Measured properties

[experimental] Ta (bcc, for Ta): activation energy of diffusion = 4 eV
[experimental] GaAs (for Cd, 1141 to 1422 K): activation energy of diffusion = 2.43 eV
[experimental] PbSe (1e+18 carriers per cm³, for Se): activation energy of diffusion = 1.2 eV
[experimental] Si (intrinsic, low impurity concentration, for B): activation energy of diffusion = 3.46 eV
[experimental] PbS (S excess 1e18 per cm3, for S, 773 to 1023 K): activation energy of diffusion = 1.16 eV
[experimental] GaAs (high Si concentration, SiO2 cap, for Si): activation energy of diffusion = 2.5 eV
[experimental] Si (for B, 1223 to 1473 K): activation energy of diffusion = 3.7 eV
[experimental] InAs (for In): activation energy of diffusion = 4 eV
[experimental] Si (for Pd): activation energy of diffusion = 0.22 eV
[experimental] Ge (interstitial component, for Cu, 623 to 1023 K): activation energy of diffusion = 0.33 eV
[experimental] GaAs (for Mg): activation energy of diffusion = 1.89 eV
[experimental] Cu (for Zn): activation energy of diffusion = 1.9064 eV
[experimental] Fe (bcc, mean of literature values, for O): activation energy of diffusion = 1 eV
[experimental] NaCl (heavily Sr-doped, mainly vacancy-pair diffusion, single-exponential fit, for Cl): activation energy of diffusion = 2.7 eV
[experimental] Ti (Im-3m, β, below about 1200 C, for W): activation energy of diffusion = 1.9037 eV
[experimental] Si (low dopant concentration, for P, 1173 to 1573 K): activation energy of diffusion = 3.7 eV
[experimental] SiO2 (amorphous, for Au): activation energy of diffusion = 2.14 eV
[experimental] InAs (for Zn): activation energy of diffusion = 0.96 eV
[experimental] Nb (for Nb, 1803 to 2393 K): activation energy of diffusion = 4.35 eV
[experimental] GaAs (for S): activation energy of diffusion = 1.9 eV
[experimental] GaSb (paired with D0 3.4 m2/s, for Sb): activation energy of diffusion = 3.45 eV
[experimental] Li0.47Ga0.53 (β, Li+ hopping, from 71Ga relaxation above 200 K, BPP model, for Li): activation energy of diffusion = 0.09 eV
[experimental] Bi1.6Pb0.4Sr2Ca2Cu3O10 (2223, oxygen in-diffusion, flowing oxygen, nominal oxygen content, for O, 510.65 to 606.15 K): activation energy of diffusion = 0.94 eV
[experimental] Ti (α, for O, 1028 to 1143 K): activation energy of diffusion = 2.2549 eV
[experimental] LiC6 (stage-1 graphite intercalation compound, for Li): activation energy of diffusion = 0.6 eV
[experimental] Ni33.3Zr66.7 (amorphous, for Pt): activation energy of diffusion = 2.4 eV
[experimental] Mo (bcc, for Mo): activation energy of diffusion = 5 eV
[experimental] V (bcc, dilute solution, for C): activation energy of diffusion = 1.1838 eV
[experimental] Si (low dopant concentration, below 1e18 cm-3, for In): activation energy of diffusion = 3.63 eV
[experimental] GaSb (component labelled II, for Fe, 773 to 923 K): activation energy of diffusion = 2.3 eV
[experimental] Si (from two points read off an Arrhenius plot, for Ge, 1250 to 1667 K): activation energy of diffusion = 5.1 eV
[experimental] Mg2SiO4 (MgSiO3 buffered, for Si, along [010], 1523 to 1793 K): activation energy of diffusion = 4.9 eV